Experiments find that Cu2S (chalcocite) has a melting point of 1131 °C. Experiments find that GdCa4O(BO3)3 (Cm, Yb,Er-doped, approximate) has a melting point of 1480 °C. Experiment gives TcF5 (orthorhombic, CrF5 type) a melting point of 50 °C. Experiments find that Nd has a melting point of 1010 °C. Experiment gives KI (cubic) a melting point of 681 °C. Experiment gives TlI a melting point of 441 °C. Experiment gives TeI4 a melting point of 280 °C. Experiment gives F2 (solid) a melting point of -219 °C. Experiments find that Cu2CoGeS4 (congruent) has a melting point of 1050 °C. Experiment gives SbBr3 a melting point of 96.6 °C. Experiments find that K3ScF6 has a melting point of 1170 °C. Experiment gives Zr3Si2 a melting point of 2210 °C. Experiment gives ZrC (cubic) a melting point of 3530 °C. Experiments find that KCl has a melting point of 775 °C. Experiment gives Mg3Tb (Fm-3m, BiF3 type, incongruent) a melting point of 605 °C. Experiments find that GeH3NCS has a melting point of 18.6 °C.